Measurements on Si (intrinsic, nominal value, 298 K) yield an electron mobility of 1350 cm²/(V s).